As measured, YI3 (298 K) is found to have a formation enthalpy of -143.2 kcal/mol.
As measured, NH4H2PO2 (298 K) is found to have a formation enthalpy of -180 kcal/mol.
As measured, LiCl (Fm-3m, NaCl type, 298 K) is found to have a formation enthalpy of -97.6 kcal/mol.
RbBr (Fm-3m, NaCl structure, 298 K) was studied experimentally, and its formation enthalpy equals -93.5 kcal/mol.